The energy gap is 0 eV for OsBe₂, 0 eV for Os₃Th₇, 2.0 eV for osmium disulfide, 0 eV for YOs₃B₂, 0.2 eV for Sb₂Os and 1.3 eV for OsAsS.